Measured properties

By experiment, one obtains for Si ((111) face, n-type, with NiAl3) a Schottky barrier for electrons of 0.76 eV.

By experiment, one obtains for GaN (n-type, with Ti) a Schottky barrier for electrons of 0.59 eV.

By experiment, one obtains for SiC (P63mc, (0001) face, 6H, n-type, Si-face, as-deposited contact, with Mn) a Schottky barrier for electrons of 0.81 eV.

By experiment, one obtains for SiC (4H, low-doped n-type, with Ni2Si) a Schottky barrier for electrons of 1.2 eV.

Measurements on CdP2 (6e+16 carriers per cm³, n-type, electrochemically deposited metal, cleaved surface, with Ni) yield a Schottky barrier for electrons of 0.85 eV.

By experiment, one obtains for GaSb (n-type, highest reported value, with Mg, 300 K) a Schottky barrier for electrons of 0.3 eV.

By experiment, one obtains for Si (lightly doped n-type, with Au) a Schottky barrier for electrons of 0.79 eV.

Measurements on SiO2 (amorphous, film, thermal oxide on (100) Si, with Cu) yield a Schottky barrier for electrons of 3.85 eV.